Measured properties

SiO2 (quartz, along c, 298 K) | experimental | thermal conductivity 12.8 W/(m K)
Al2O3 (ceramic, 99.8% alumina, sintered, not fully dense, 673 K) | experimental | thermal conductivity 10.5 W/(m K)
Ag (very pure, 373 K) | experimental | thermal conductivity 418 W/(m K)
C (diamond, type IIb, 400 K) | experimental | thermal conductivity 962 W/(m K)
S (orthorhombic) | experimental | thermal conductivity 0.264 W/(m K)
LaB6 (simple cubic, CsCl-type) | experimental | thermal conductivity 47.65 W/(m K)
Ag (373 K) | experimental | thermal conductivity 409 W/(m K)
Al2O3 (ceramic, cutting tool ceramic) | experimental | thermal conductivity 22.7 W/(m K)
ZrC (Fm-3m, ceramic, rock salt, 298 K) | experimental | thermal conductivity 25 W/(m K)
PbS (galena) | experimental | thermal conductivity 2.3 W/(m K)
BeO (ceramic, 99.5% sintered) | experimental | thermal conductivity 280 W/(m K)
BiCuSeO (ceramic, lattice part, undoped, 823 K) | experimental | thermal conductivity 0.36 W/(m K)
TiC (density 4.5 g/cm3, 293 K) | experimental | thermal conductivity 30 W/(m K)
Sn (polycrystal, tetragonal, 298 K) | experimental | thermal conductivity 59.8 W/(m K)
Mg2SiO4 (forsterite, along b, 300 K) | experimental | thermal conductivity 3.38 W/(m K)
Mg2Al4Si5O18 (ceramic, cordierite, sample density 2.3 g/cm3, 1073 K) | experimental | thermal conductivity 2.3 W/(m K)
AlN (polycrystal, grain boundaries reduced by processing, 298 K) | experimental | thermal conductivity 272 W/(m K)
GaN (298 K) | experimental | thermal conductivity 253 W/(m K)
TiS1.5Se0.5 (polycrystal, lattice part, in-plane direction of sintered sample, in the basal plane, 700 K) | experimental | thermal conductivity 1.2 W/(m K)
BN (hexagonal, pyrolytic BN, along a, 1118 K) | experimental | thermal conductivity 71.1 W/(m K)
U0.8Pu0.2N (2000 K) | experimental | thermal conductivity 20.1 W/(m K)
B (173.2 K) | experimental | thermal conductivity 72 W/(m K)
ZrSiO4 (zircon, average of literature measurements, mostly 20-35 C, 298 K) | experimental | thermal conductivity 4.7 W/(m K)
BaSnO3 (ceramic, 95% dense, 1273 K) | experimental | thermal conductivity 3.2 W/(m K)